For HfNi2Al, the bandgap is zero. Al0.4Ga0.6Sb has a bandgap of about 1.16 eV.